Measured properties

By experiment, one obtains for MgO a linear thermal expansion coefficient of 11.61 10⁻⁶/K. Measurements on Mo (Im-3m, bcc, 293 to 755 K) yield a linear thermal expansion coefficient of 5.19 10⁻⁶/K. By experiment, one obtains for ZrC0.97 (Fm-3m, NaCl type, 83 to 299 K) a linear thermal expansion coefficient of 3.5 10⁻⁶/K. By experiment, one obtains for NiAl (Pm-3m, B2) a linear thermal expansion coefficient of 14 10⁻⁶/K. Measurements on HfO2 (monoclinic, 298 to 1973 K) yield a linear thermal expansion coefficient of 6.45 10⁻⁶/K. Measurements on TiO2 (tetragonal, along c) yield a linear thermal expansion coefficient of 9.94 10⁻⁶/K. By experiment, one obtains for Ir (fcc) a linear thermal expansion coefficient of 6.4 10⁻⁶/K. By experiment, one obtains for Mo2C (hexagonal) a linear thermal expansion coefficient of 6.7 10⁻⁶/K.